Measurements on LiNbO3 (largest diagonal component, component not named) yield a second-harmonic coefficient of 30 pm/V. By experiment, one obtains for KNbO3 (at 1064 nm, d32, axes XYZ = b,a,c) a second-harmonic coefficient of -13.7 pm/V. By experiment, one obtains for LiInS2 (at 10600 nm, d33, measured relative to GaAs d36) a second-harmonic coefficient of 9.8 pm/V. Measurements on LiNbO3 (at 1064 nm, d31) yield a second-harmonic coefficient of 4.6 pm/V.